TiB2 is a metal, with no gap. MnB is a metal, with no gap.